Experimental results

compound	Young's modulus (measured) [GPa]
Mg2SiO4 (forsterite)	201
Al72Pd19.5Mn8.5 (quasicrystal)	174